Measured properties

Task: give the experimental result for KNbO3 (orthorhombic).
Answer: ferroelectric Curie temperature 435 °C

Q: What ferroelectric Curie temperature has been measured for Cd2CrNbO6 (pyrochlore type)?
A: -203 °C.

Q: What ferroelectric Curie temperature has been measured for BaTiO3 (ceramic, tetragonal ferroelectric to cubic paraelectric)?
A: 120 °C.

Task: give the experimental result for BaTiO3 (perovskite, grown from excess titania).
Answer: ferroelectric Curie temperature 134 °C